Researchers measured Si (some tabulated values extrapolated from lower temperatures, for As, 1473 K) and found that its diffusion coefficient is 2.5e-13 cm²/s.
Researchers measured Fe (for Ni, 1673 K) and found that its diffusion coefficient is 4.8e-10 cm²/s.